Measured properties

- K2ZrSi3O9 (wadeite): unit cell (lab-measured) a = 6.89 Å, c = 10.17 Å
- GdCo4B (P6/mmm, CeCo4B type, 298 K): unit cell (lab-measured) c = 6.89 Å
- MgSiO3 (enstatite): unit cell (lab-measured) a = 18.18 Å, b = 8.82 Å, c = 5.2 Å
- UGa5Ru (P4/mmm, HoGa5Co type): unit cell (lab-measured) c = 6.8 Å
- Pd(NH3)2I2: unit cell (lab-measured) a = 8.72 Å, c = 8.52 Å
- K2Hg(CN)4 (Fd-3m, powder, spinel-type, 298 K): unit cell (lab-measured) a = 12.78 Å
- SmPdIn (P-62m, Fe2P type): unit cell (lab-measured) a = 7.68 Å, c = 3.93 Å
- ErVO4 (I41/amd, powder): unit cell (lab-measured) a = 7.1 Å, c = 6.27 Å
- Al72.5Ni16.5Co11 (decagonal quasicrystal, S1 superstructure, period along tenfold axis, rounded, along c): unit cell (lab-measured) c = 8 Å
- Pu (β (monoclinic), 463 K): unit cell (lab-measured) a = 9.28 Å, b = 10.46 Å, c = 7.86 Å
- CoS2 (Pa-3, pyrite): unit cell (lab-measured) a = 5.54 Å
- Cr2B (orthorhombic): unit cell (lab-measured) a = 14.7 Å, b = 7.34 Å, c = 4.29 Å